{"formula": "MnBi (P63/mmc, NiAs type, uniaxial, K1+K2, 300 K)", "source": "experimental", "magnetic anisotropy constant [MJ/m³]": 1.16}
{"formula": "BaFe12O19 (hexagonal, uniaxial Ku1, 298 K)", "source": "experimental", "magnetic anisotropy constant [MJ/m³]": 0.33}
{"formula": "Co0.036Mg0.75Mn0.53Fe1.71O3.996 (Fd-3m, spinel, K1, 293 K)", "source": "experimental", "magnetic anisotropy constant [MJ/m³]": -0.002}
{"formula": "Ni49.0Mn30.9Ga20.1 (NM martensite)", "source": "experimental", "magnetic anisotropy constant [MJ/m³]": -0.202}